Reported measurements

compound	bulk modulus (lab-measured) [GPa]
Xe (fcc)	3.6
MgO (Fm-3m, room temperature or extrapolated to static limit)	167
Fe0.924O (wustite, periclase group, adiabatic)	144
Ni (adiabatic, Voigt-Reuss-Hill average, 298 K)	186
Na (Im-3m, bcc)	6.8
NaCl (6-coordinate)	24
SmH3 (fcc, high-pressure phase, extrapolated to zero pressure, pressure derivative fixed at 4)	80
MgSiO3 (Pnma, perovskite, adiabatic, 298 K)	264